[experimental] Zn(IO3)2 (approximate, third and more drastic transition on compression, 298 K): transition pressure = 13 GPa
[experimental] Fe (P63/mmc, ε, to α, onset on decreasing pressure, 723 K): transition pressure = 7.5 GPa
[experimental] KCl (I, to KCl II, 298 K): transition pressure = 1.92 GPa
[experimental] EuTe (Fm-3m, NaCl type, to CsCl structure, approximate): transition pressure = 11 GPa
[experimental] CaCO3 (CaCO3-III, to CaCO3-VI, on compression, 298 K): transition pressure = 15.5 GPa
[experimental] Ge (Fd-3m, diamond cubic, to Ge II, beta-tin structure): transition pressure = 10 GPa
[experimental] EuH2 (Pnma, to P63/mmc, in H2 medium): transition pressure = 7.2 GPa
[experimental] CaO (Fm-3m, rock-salt (B1), to CsCl-type (B2) structure): transition pressure = 60 GPa
[experimental] NaNO2 (423 K): transition pressure = 1.65 GPa
[experimental] Ba24Si100 (Type III clathrate, approximate; to volume-collapsed disordered structure, second of two transitions): transition pressure = 23 GPa
[experimental] CsMnO4 (II, to III, 473 K): transition pressure = 3.67 GPa
[experimental] Ge (to hp (hexagonal primitive), 300 K): transition pressure = 75 GPa
[experimental] NaCl (298 K): transition pressure = 29.6 GPa
[experimental] Sr (between two undetermined high-pressure structures): transition pressure = 36 GPa
[experimental] Pb3(P0.2As0.8O4)2 (monoclinic palmierite-type, to rhombohedral): transition pressure = 1 GPa
[experimental] Zn0.76Be0.24Se (semiconductor to metallic phase, increasing pressure): transition pressure = 23.8 GPa
[experimental] YH3 (hcp, to fcc): transition pressure = 12 GPa
[experimental] KCl (Fm-3m, B1): transition pressure = 2 GPa
[experimental] AgI (between modifications II and III, 373 K): transition pressure = 0.2746 GPa
[experimental] AgI (II, to III, 303 K): transition pressure = 0.2942 GPa
[experimental] Mn2SiO4 (olivine, decomposes to MnSiO3 garnet plus MnO, approximate, 1273 K): transition pressure = 14 GPa
[experimental] Sm (hP3-Nd type, to mC4-Ce type, 298 K): transition pressure = 105 GPa
[experimental] HBr (molecular, to atomic lattice): transition pressure = 42 GPa
[experimental] BaFe1.95Cr0.05As2 (I4/mmm, powder, ThCr2Si2 type, tetragonal, to collapsed tetragonal, approximate, 298 K): transition pressure = 17 GPa
[experimental] Gd (c (cubic close-packed), to hR24): transition pressure = 33 GPa
[experimental] Ca (Im-3m, bcc, to simple cubic (Ca III), 298 K): transition pressure = 32 GPa
[experimental] ZrScMo2VO12 (Pbcn, orthorhombic, to monoclinic, onset on compression, 298 K): transition pressure = 1.3 GPa
[experimental] Ce (α', to body-centred tetragonal, probably on increasing pressure, 298 K): transition pressure = 12.2 GPa
[experimental] Zn(IO3)2 (III, to phase IV, apparently first-order, possibly non-hydrostatic): transition pressure = 13 GPa
[experimental] K2S (443.6 K): transition pressure = 0.1961 GPa
[experimental] Y (Y-IV, La type hP4, to Y-V, Pr type hR24, 298 K): transition pressure = 50 GPa
[experimental] Cs (bcc, to fcc, 298 K): transition pressure = 2.4 GPa